Values from experiment

- NiS2 (onset of weak ferromagnetism within antiferromagnetic phase): Curie temperature (measured) 30 K
- ErTiO3 (perovskite): Curie temperature (measured) 42 K
- NdOs2 (P63/mmc, MgZn2 type): Curie temperature (measured) 23 K
- CeFeO3 (distorted perovskite, orthoferrite, weak ferromagnetism from canted antiferromagnetic order): Curie temperature (measured) 719 K
- Fe0.7Zn0.3V2O4 (polycrystal, spinel, approximate, in 0.01 T): Curie temperature (measured) 55 K
- Sm3Fe5O12 (Ia-3d, garnet): Curie temperature (measured) 562 K
- Rb(Zn0.85Li0.10Mn0.05)4As3 (P4/mmm, polycrystal, nominal composition, approximate, from M(T) at 500 Oe): Curie temperature (measured) 18 K
- La0.68Y0.07Ba0.25MnO3 (polycrystal, annealed in oxygen): Curie temperature (measured) 342 K
- Eu2YFe5O12: Curie temperature (measured) 550 K
- Sr4Ru3O10 (field along c axis): Curie temperature (measured) 105 K
- La0.85Li0.15MnO3: Curie temperature (measured) 235 K
- Co2TiO4 (inverse spinel, ferrimagnetic Néel temperature): Curie temperature (measured) 55 K
- Co2SnO4 (Fd-3m, polycrystal, inverse spinel, ferrimagnetic Néel temperature): Curie temperature (measured) 44 K
- Er0.55Y0.45Co2 (long-range order of itinerant Co d-subsystem, approximate): Curie temperature (measured) 11 K
- SmFe8Co2Si2 (I4/mmm, ThMn12 type): Curie temperature (measured) 714 K
- MnSb (P63/mmc, NiAs type): Curie temperature (measured) 573 K